HfRh3 has a band gap of 0 eV. It is a metal.

The conduction band of RhSe3 lies about 0.7 eV above its valence band.

For Zr75Rh25, the band gap is zero.

What is the band gap of V3Re7? It has none, as it is a metal.